Measurements on Al2O3 (1400 K) yield a linear thermal expansion coefficient of 10.09 10⁻⁶/K.
By experiment, one obtains for Lu (along c, 147.8 K) a linear thermal expansion coefficient of 17.79 10⁻⁶/K.
By experiment, one obtains for Y3Al5O12 (garnet, 1273 K) a linear thermal expansion coefficient of 9.1 10⁻⁶/K.
Measurements on P (white, cubic, 293 K) yield a linear thermal expansion coefficient of 126 10⁻⁶/K.
By experiment, one obtains for Co0.966W0.034 (90Co-10W by weight, well-annealed, provisional value, 600 K) a linear thermal expansion coefficient of 12.6 10⁻⁶/K.
Measurements on Y3Al5O12 (Pr3+-doped) yield a linear thermal expansion coefficient of 7.8 10⁻⁶/K.
Measurements on Ni (500 K) yield a linear thermal expansion coefficient of 15.5 10⁻⁶/K.
By experiment, one obtains for Lu (hcp) a linear thermal expansion coefficient of 9.9 10⁻⁶/K.